With a band gap of 2.0 eV, Ag3AsS3 is a semiconductor. CdAs2 is known to have a band gap of 1.0 eV.